composition	hole mobility (experimental) [m²/(V s)]
Ge (1e+14 carriers per cm³, p-type, In-doped, Hall, 77 K)	3